{"formula": "Tl2GeTe5 (Seebeck curve shape)", "source": "experimental", "band gap [eV]": 0.17}
{"formula": "AlN (P63mc, wurtzite, high purity, light polarised E perpendicular to c, 300 K)", "source": "experimental", "band gap [eV]": 5.88}